Laboratory data

In the laboratory, Li (Im-3m, bcc, for Li, 333 to 443 K) shows a diffusion prefactor D0 of 0.12 cm²/s.
In the laboratory, Ag (infinite dilution, for Tl) shows a diffusion prefactor D0 of 0.15 cm²/s.
According to lab measurements, Al0.514Ni0.486 (polycrystal, for In, 1273 to 1623 K) has a diffusion prefactor D0 of 0.00129 cm²/s.
In the laboratory, KMg3AlSi3O10(OH)2 (phlogopite, for Ar) shows a diffusion prefactor D0 of 0.75 cm²/s.
According to lab measurements, PbO (yellow, for O, 773 to 923 K) has a diffusion prefactor D0 of 5.39e-05 cm²/s.
According to lab measurements, Cu (for H, 573 to 1073 K) has a diffusion prefactor D0 of 0.00226 cm²/s.
In the laboratory, Si (positive vacancy component, for Al) shows a diffusion prefactor D0 of 2480 cm²/s.
In the laboratory, Si (interstitial oxygen, 350 C to melting point, for O) shows a diffusion prefactor D0 of 0.13 cm²/s.
According to lab measurements, Ni (for H) has a diffusion prefactor D0 of 0.0055 cm²/s.
According to lab measurements, Pu0.4Zr0.6 (εβ, intrinsic diffusion in a concentration gradient, for Zr, 973 to 1173 K) has a diffusion prefactor D0 of 0.2 cm²/s.
In the laboratory, NaCl (for Cu) shows a diffusion prefactor D0 of 0.5 cm²/s.
In the laboratory, Zr (Im-3m, polycrystal, β, for Zr, 1388 to 1773 K) shows a diffusion prefactor D0 of 0.0024 cm²/s.
In the laboratory, InAs (for Se) shows a diffusion prefactor D0 of 12.6 cm²/s.
According to lab measurements, Fe (self-diffusion, for Fe, 1184 to 1665 K) has a diffusion prefactor D0 of 0.43 cm²/s.
In the laboratory, Fe (Fm-3m, austenite (γ, fcc), for Cr) shows a diffusion prefactor D0 of 10 cm²/s.
In the laboratory, Ca0.96Na0.04Al1.96Si2.04O8 (plagioclase, in air, for Sr) shows a diffusion prefactor D0 of 5.7e-05 cm²/s.
In the laboratory, Nb (for Nb) shows a diffusion prefactor D0 of 0.52 cm²/s.
According to lab measurements, Si (for B) has a diffusion prefactor D0 of 0.8 cm²/s.
According to lab measurements, Pb0.129Tl0.871 (polycrystal, for Tl, 479 to 596 K) has a diffusion prefactor D0 of 1.2 cm²/s.
In the laboratory, Ti (for Ag, 1213 to 1863 K) shows a diffusion prefactor D0 of 0.003 cm²/s.
In the laboratory, Al (chemical diffusion, 0-0.5 at.% Si, for Si, 753 to 893 K) shows a diffusion prefactor D0 of 2.02 cm²/s.
According to lab measurements, U (Cmcm, polycrystal, α, for U, 853 to 923 K) has a diffusion prefactor D0 of 0.002 cm²/s.
According to lab measurements, Si (intrinsic diffusion, for As) has a diffusion prefactor D0 of 22.9 cm²/s.
In the laboratory, Si (intrinsic, for P, 1223 to 1473 K) shows a diffusion prefactor D0 of 5.3 cm²/s.
According to lab measurements, Co (ε, 5 atm hydrogen, for H) has a diffusion prefactor D0 of 0.034 cm²/s.
According to lab measurements, Si (intrinsic Si, singly negative vacancy component, for Si) has a diffusion prefactor D0 of 16 cm²/s.
In the laboratory, Ti (Im-3m, β, listed as inter-diffusion, for V, 1175 to 1816 K) shows a diffusion prefactor D0 of 0.00031 cm²/s.
In the laboratory, Ag (for H, 611 to 873 K) shows a diffusion prefactor D0 of 0.00282 cm²/s.
According to lab measurements, Ag (substitutional impurity, for Au) has a diffusion prefactor D0 of 0.26 cm²/s.
In the laboratory, V (Im-3m, bcc, for V, 1633 to 2103 K) shows a diffusion prefactor D0 of 214 cm²/s.
According to lab measurements, TiC (Fm-3m, rock-salt, for Nb, 2208 to 2443 K) has a diffusion prefactor D0 of 2.4 cm²/s.
In the laboratory, Fe (chemical diffusion, at 0 at.% Sb, for Sb, 973 to 1223 K) shows a diffusion prefactor D0 of 0.26 cm²/s.